Values from experiment

SiC (P63mc, 6H, 300 K) was studied experimentally, and its electron mobility equals 375 cm²/(V s).
InP was studied experimentally, and its electron mobility equals 5300 cm²/(V s).
In0.53Ga0.47As (pure material) was studied experimentally, and its electron mobility equals 13000 cm²/(V s).
As measured, PbTe (cubic, 300 K) is found to have an electron mobility of 1800 cm²/(V s).
As measured, SnO2 (film, 1.3e+15 carriers per cm³, RF sputtered at 100 C, Ar:O2 = 6:4, Hall) is found to have an electron mobility of 14.73 cm²/(V s).
As measured, InP (F-43m, zincblende, typical moderately doped material, 300 K) is found to have an electron mobility of 4000 cm²/(V s).
Ag2S (P21/c, α, approximate value, undoped n-type, Hall, 298 K) was studied experimentally, and its electron mobility equals 100 cm²/(V s).
K (bulk metal, Hall, 298 K) was studied experimentally, and its electron mobility equals 60 cm²/(V s).